Measured properties

compound, source, density [g/cm³]
"Al2O3 (ceramic, 99.9% pure)", experimental, 3.9
KH2AsO4 (tetragonal), experimental, 2.87
PO2 (295.8 K), experimental, 2.537
"Tb2S3 (type A, calculated (X-ray) density)", experimental, 6.35
"SrZn(SeO3)2 (monoclinic, calculated from X-ray cell)", experimental, 4.35
"Se (hexagonal (grey, metallic))", experimental, 4.8
"Al2(PO4)(SO4)(OH)(H2O)9 (sanjuanite, triclinic, calculated from triclinic X-ray cell)", experimental, 1.96
Tb2O3 (theoretical density), experimental, 7.866
"Y3Fe5O12 (Ia-3d, garnet, 298 K)", experimental, 5.17
Yb2O3 (298 K), experimental, 9.2
"K2O (cubic, printed as specific gravity, 293 K)", experimental, 2.32
Na2CO3(H2O)10, experimental, 1.5
Gd3Al2Ga3O12 (Ce-doped), experimental, 6.63
"BCN (powder, hexagonal, X-ray density, sample 2 of 3)", experimental, 2.237
"NaBF4 (Cmcm, ferruccite, from unit cell)", experimental, 2.507
"Pb9Sb22S42 (P63, zinkenite)", experimental, 5.33